Laboratory data

compound	Curie temperature (experimental) [K]
Sr2IrO4 (I41/acd, weak ferromagnet)	240
Fe2N (ζ)	9
La0.667Sr0.333MnO3 (perovskite, approximate value)	360
UGaIr (P-62m, Fe2P type)	64
Nd0.5Sr0.5MnO3	250
Dy0.5Y0.5Fe2 (approximate)	590
Cd0.98Fe0.02Cr2S4	96
La0.7Sr0.3MnO3 (R-3c, rhombohedral perovskite)	370